Measured properties

KH2PO4 | lab-measured | density 2.31 g/cm³